Experimental results

Experiment gives NaBr (polycrystal, cubic, 293 K) a bulk modulus of 19 GPa.